Experiments find that Sn (for Sn, along c, 425 to 500 K) has a diffusion prefactor D0 of 12.8 cm²/s.
Experiments find that Fe (Fm-3m, austenite (γ, fcc), for W) has a diffusion prefactor D0 of 13 cm²/s.
Experiments find that Fe (γ, chemical diffusion, 0-0.7 at.% Ti, for Ti, 1348 to 1498 K) has a diffusion prefactor D0 of 0.15 cm²/s.
Experiment gives Cu0.69Be0.31 (β, partial diffusion coefficient, composition approximate, for Cu, 923 to 1113 K) a diffusion prefactor D0 of 0.0045 cm²/s.
Experiments find that Ag0.64Cd0.36 (polycrystal, for Ag, 803 to 1043 K) has a diffusion prefactor D0 of 0.09 cm²/s.
Experiment gives Pb0.5Tl0.5 (for Tl, 480 to 598 K) a diffusion prefactor D0 of 0.091 cm²/s.
Experiments find that NdFe11Ti (powder, for H) has a diffusion prefactor D0 of 0.005 cm²/s.
Experiment gives CoAl2O4 (for Co, 1273 to 1673 K) a diffusion prefactor D0 of 8 cm²/s.